Measured properties

formula, source, unit cell
RbAlBP2O8(OH) (monoclinic), lab-measured, "a = 9.244 Å, b = 8.403 Å, c = 9.394 Å"